Experimental results

formula, source, refractive index
"K2Mn2(SO4)3 (at 589 nm, manganolangbeinite)", experimental, 1.576
"K3Na8Fe(SO4)6(NO3)2(H2O)6 (at 589 nm, ungemachite, in the basal plane)", experimental, 1.502
"KCa4Si8O20F(H2O)8 (at 589 nm, apophyllite, in the basal plane)", experimental, 1.534
"Fe2(PO4)(OH) (at 589 nm, satterlyite, natural sample, in the basal plane)", experimental, 1.721
"ZnSeO4(H2O)6 (at 589 nm, in the basal plane)", experimental, 1.5291
"K2ZrSi2O7 (C2/m, at 589 nm, khibinskite, natural mineral, least principal value)", experimental, 1.665
"Ca4Si3O9(OH)2 (P-1, at 589 nm, foshagite, middle principal value)", experimental, 1.595
"BaAl2Si3O10(H2O)4 (P21212, at 589 nm, edingtonite, orthorhombic, natural mineral, Böhlet Mine, middle principal value)", experimental, 1.553
"Na10Fe2(SiO3)8 (at 589 nm, middle principal value)", experimental, 1.609
"Ca(PO3)2 (at 589 nm, greatest principal value)", experimental, 1.595
"LiNbO3 (approximate, visible range, along c)", experimental, 2.2
"CuCl (F-43m, at 671 nm, zincblende)", experimental, 1.933
"MgZnF4 (at 589 nm, greatest principal value)", experimental, 1.41
"Li3N (at 589 nm, only one index listed)", experimental, 2.12
"SiC (R3m, 15R, along c)", experimental, 2.687
"MgAl2O4 (Fd-3m, at 546.1 nm, spinel)", experimental, 1.7202